formula, source, linear thermal expansion coefficient [10⁻⁶/K]
HfC (298 to 1273 K), experimental, 6.25
"Al2O3 (α, 773 K)", experimental, 7.6